Measured properties

[experimental] TiS2 (P-3m1, 9e+20 carriers per cm³, C6, n-type, Ti-rich, in the basal plane, Hall, 298 K): electron mobility = 9.7 cm²/(V s)
[experimental] Ba7.97Ga13.9Al1.95Sn30.2 (I-43m, 3.9e+19 carriers per cm³, type-VIII clathrate, n-type, Hall, 300 K): electron mobility = 45.4 cm²/(V s)
[experimental] Ga2O3 (film, β, approximate, Si-doped n-type, LPCVD on off-axis c-plane sapphire, 298 K): electron mobility = 110 cm²/(V s)
[experimental] PbS (galena): electron mobility = 650 cm²/(V s)